Measured properties

V (bcc, from measured elastic constants, along [001]) by measurement -> Young's modulus 151 GPa
WC by measurement -> Young's modulus 708.04 GPa